Measured properties

Researchers measured Ta2Si (293 K) and found that its resistivity is 124 μΩ cm.
When Mg (conductivity, 293 K) is measured, the resistivity is 4.61 μΩ cm.
Researchers measured Pu (Fm-3m, δ, 626 K) and found that its resistivity is 103 μΩ cm.
Researchers measured Ag (at 0.95 of melting temperature) and found that its resistivity is 7.4 μΩ cm.
Researchers measured Na (printed as electrical conductivity, 293 K) and found that its resistivity is 4.76 μΩ cm.
Researchers measured Li (273 K) and found that its resistivity is 8.35 μΩ cm.
When Ni0.780Cr0.220 (nominal composition, converted from wt%) is measured, the resistivity is 112.2 μΩ cm.
Researchers measured V2O3 (high-temperature metallic phase, along c, 273 K) and found that its resistivity is 560 μΩ cm.